## Mo (873 K)
Measured results
thermal conductivity: 116 W/(m K)

## SiO2 (amorphous, 273 K)
Measured results
thermal conductivity: 1.13 W/(m K)

## MoS2 (monolayer, CVD grown, supported on substrate)
Measured results
thermal conductivity: 50 W/(m K)

## PbO (polycrystal, 311 K)
Measured results
thermal conductivity: 2.9 W/(m K)